Values from experiment

formula & method & superconducting temperature [K] \\
\hline
YBa2Cu3O7 (ceramic, orthorhombic 123, zero resistance, oxygen content 7-δ with δ < 0.2) & experiment & 90 \\
NbN (approximate) & experiment & 16 \\